CaSO4 (at 656 nm, anhydrite, least principal value) | measured | refractive index 1.5672
Al2O3 (film, at 633 nm, rf sputtered at 1 W/cm2 without substrate bias) | measured | refractive index 1.67
Al2O3 (R-3c, at 1500 nm, sapphire, in the basal plane) | measured | refractive index 1.747
NaI (Tl-doped, 298 K) | measured | refractive index 1.85